Experimental results

formula	unit cell (measured)
AgGaGe3S8 (orthorhombic)	a = 11.89 Å, b = 22.72 Å, c = 6.88 Å
FeSr2NdCu2O6 (P4/mmm, O6+delta)	a = 3.84 Å, c = 11.46 Å
AgIn3Te5 (F-43m, sphalerite)	a = 6.25 Å
CO (P213, α, solid, below 61.5 K)	a = 5.63 Å
TlMnF3 (Pm-3m, cubic perovskite, 298 K)	a = 4.25 Å
Ag3Sb (hcp)	a = 2.98 Å, c = 4.81 Å
Mg0.9237Co0.0763O (Fm-3m, powder, rock salt (MgO type), high-surface-area powder, outgassed at 1000 C, sealed in vacuo)	a = 4.21 Å
Ti5Ga4 (P63/mcm, Ti5Ga4 type)	a = 7.86 Å, c = 5.45 Å
Nb3S4 (P63/m, hexagonal)	a = 9.58 Å, c = 3.37 Å
TaSe2 (6R)	c = 37.77 Å
LiCoBO3 (monoclinic)	a = 5.13 Å, b = 8.84 Å, c = 10.1 Å
LiBH4 (orthorhombic, 298 K)	b = 4.45 Å